Values from experiment

composition & method & Curie temperature [K] \\
\hline
La0.9Sr0.1MnO3 (approximate value) & experiment & 150 \\
La0.5Ca0.45K0.05MnO3 & experiment & 295.2 \\
Y2.5Ca0.5Fe4.5Ge0.5O12 & experiment & 478 \\
V0.4Cr2.6S4 (C2/m, monoclinic) & experiment & 7 \\
Na2NiFeF7 (weberite) & experiment & 90 \\
La0.5Ca0.4Ag0.1MnO3 & experiment & 230 \\
PtMnSb (F-43m, C1b) & experiment & 582 \\
Fe3GeTe2 (bulk) & experiment & 230 \\
Er2Fe17C2.5 (P63/mmc, Th2Ni17 type, C content approximate) & experiment & 663 \\
Ba2CrWO6 (hexagonal) & experiment & 141 \\
SrRuO3 (film, tetragonal, compressively strained epitaxial film on NdGaO3) & experiment & 155 \\
GdCo2 & experiment & 404 \\